Values from experiment

| formula | cohesive energy [kJ/mol], experimental |
|---|---|
| Ru (standard enthalpy of atomisation at 298 K, 298 K) | 651 |
| C (heat of atomization) | 716.68 |
| Ti (heat of sublimation) | 473.7 |
| Mg (atomisation enthalpy) | 147.7 |
| CaCO3 (enthalpy of atomisation at 298.15 K, 298 K) | 2849.3 |
| K (standard enthalpy of atomisation, 298 K) | 89 |
| Ag (enthalpy of atomisation) | 284.6 |
| Al (sublimation enthalpy to monatomic gas at 298 K, 298 K) | 326.4 |